Laboratory data

| compound | Seebeck coefficient [μV/K], measured |
|---|---|
| Bi2Te3 (film, 1.2e+20 carriers per cm³, n-type, in film plane, (015)-oriented film, 298 K) | -122 |
| ZrC0.718 | -0.7 |
| Pb | -1.1 |
| Mg2Al3 (β', 300 K) | -6.8 |